Laboratory data

compound	elastic constant C44 (measured) [GPa]
Gd3Sc2Ga3O12 (Ia-3d, garnet)	77.4
Y (hexagonal, 75 K)	26.56
Zn (hexagonal)	39
Mg3Al2Si3O12 (Ia-3d, pyrope, garnet, 298 K)	91.6
NaCl (450 K)	12.26
PbSe (Fm-3m, rock salt, 195.8 K)	16.42
Ta0.966Mo0.034 (Im-3m, bcc, 300 K)	80.9
H2 (solid, deuterium (D2), 4.2 K)	0.23
Sr8Ga16Ge30 (298 K)	36.1
Y (P63/mmc, hcp, 300 K)	24.3
CdTe (cubic)	20
K (Im-3m, bcc, adiabatic, 295 K)	1.88
Cu0.9Al0.1	76.6
CsCl (286 K)	8.17
Fe (373 K)	114
NH4Al(SO4)2(H2O)12 (298 K)	8.11
N2 (Pa-3, α, 10 K)	1.35
ZrO2 (cubic)	60
V3Si (Pm-3n, A15, 77 K)	77.1
Pb (293 K)	14.4
ZnO (hexagonal)	44.8
CdS (hexagonal, constant electric field)	15.04
AgCl (Fm-3m, NaCl structure, 298 K)	6.25
NH4H2PO4 (tetragonal, 293 K)	8.56